Laboratory data

HgO (Pnma, orthorhombic, within chains, for Hg-O) | experimental | bond length 2 Å
Zn(NO3)2(H2O)4 (P21/c, N(2)-O(5) in nitrate group, for N-O) | experimental | bond length 1.2 Å
K2SeO4 (Pnma, phase II, orthorhombic Pnam, Se-O(1), corrected for thermal vibration, for Se-O) | experimental | bond length 1.6 Å
NaAlSi3O8 (high albite (feldspar), mean of 4 bonds, T1o site, for (Al0.25Si0.75)-O) | experimental | bond length 1.6 Å
LiGaGe (P63mc, hP6-LiGaGe type, for Li-Ge) | experimental | bond length 2.7 Å
ZrS3 (P21/m, ZrSe3 type, variant A, shortest metal-chalcogen distance, for Zr-S) | experimental | bond length 2.6 Å
Ru (hexagonal, to closest atom out of basal plane, for Ru-Ru) | experimental | bond length 2.6 Å
Nb6Cl15 (within Nb6 octahedron, for Nb-Nb) | experimental | bond length 2.9 Å
CsTeF5 (Pnma, apical F, for Te-F) | experimental | bond length 1.8 Å
Te (hexagonal, for Te-Te) | experimental | bond length 2.8 Å
Y2O3 (cubic, Y on C2 site, longest of three distances, for Y-O) | experimental | bond length 2.3 Å
Cd2Bi2O4Br2 (4 neighbours, for Cd-Br) | experimental | bond length 3.4 Å
MgZn2 (P63/mmc, MgZn2 type, approximate mean of 12 contacts, for Mg-Zn) | experimental | bond length 3 Å
Ni2SiO4 (olivine, shortest, M(2)-O(2), for Ni-O) | experimental | bond length 2 Å
MnOOH (manganite (γ), mean of four short bonds, for Mn-O) | experimental | bond length 1.9 Å
NaCl (fcc, for Na-Cl) | experimental | bond length 2.8 Å
Nb2O5 (Pbam, T (orthorhombic), shortest Nb-O distance, at Nb(4) site, for Nb-O, 298 K) | experimental | bond length 1.8 Å
La1.5Ca0.5Co0.97Cr0.03O4 (Amm2, powder, average in-plane Co(2)-O, Co2+ site, nominal composition, excess oxygen, for Co-O, 10 K) | experimental | bond length 1.9 Å
BaMg2Pb2 (P4/nmm, CaBe2Ge2 type, for Mg-Pb) | experimental | bond length 2.9 Å
AgO (film, Ag3+ site, planar fourfold, oxygen-deficient anodic film, for Ag-O) | experimental | bond length 2 Å
YMn2Si2 (I4/mmm, powder, ThCr2Si2 type, for Mn-Si, 293 K) | experimental | bond length 2.4 Å
ScB2C2 (oP20, for B-B) | experimental | bond length 1.6 Å
Zn2SiO4 (willemite, mean over the four bonds of site Zn2, for Zn-O) | experimental | bond length 2 Å
SeO2 (shared in-chain oxygen, for Se-O) | experimental | bond length 1.8 Å
Nd2(SO4)3(H2O)8 (to O(5), one of eight Nd-O, for Nd-O) | experimental | bond length 2.5 Å
EuH(SeO4)2 (mean, O is hydrogen-bond acceptor, for Se-O) | experimental | bond length 1.6 Å
Nb2O5 (C2/m, N, shortest Nb-O distance, Nb(5)-O(19), for Nb-O, 298 K) | experimental | bond length 1.7 Å
YPO4 (I41/amd, zircon type, shorter of two sets of four M-O distances, for Y-O) | experimental | bond length 2.3 Å
Bi (rhombohedral, for Bi-Bi) | experimental | bond length 3.1 Å
Cs2LiCr(CN)6 (P4/mnc, powder, tetragonal, for C-N) | experimental | bond length 1.1 Å
Ca3Fe2Si3O12 (Ia-3d, garnet, X site, longer of two sets of four, for Ca-O) | experimental | bond length 2.5 Å
Cr(NH3)6MnF6 (for Mn-F) | experimental | bond length 1.9 Å